{"formula": "K2Mg(SO4)2(H2O)4 (at 589 nm, leonite)", "source": "lab-measured", "refractive index": 1.5}
{"formula": "Mn3Al2Si3O12 (at 589 nm, spessartine, synthetic end member)", "source": "lab-measured", "refractive index": 1.8}
{"formula": "Be3Al2Si6O18 (at 589 nm, beryl, flux-grown synthetic emerald, along c)", "source": "lab-measured", "refractive index": 1.6}
{"formula": "Pr2(SO4)3(H2O)8 (C2/c, at 589 nm, monoclinic)", "source": "lab-measured", "refractive index": 1.5}
{"formula": "KOCN (I4/mcm, at 589 nm, tetragonal, F5_2 type, in the basal plane)", "source": "lab-measured", "refractive index": 1.5}
{"formula": "AlO(OH) (at 589 nm, diaspore, natural, about 1.6% SiO2 and 1.4% Fe2O3, greatest principal value)", "source": "lab-measured", "refractive index": 1.8}
{"formula": "UO4(H2O)2 (Immm, at 589 nm, metastudtite, greatest principal value)", "source": "lab-measured", "refractive index": 1.8}
{"formula": "Ca5(PO4)3Cl (at 589 nm, apatite, in the basal plane)", "source": "lab-measured", "refractive index": 1.7}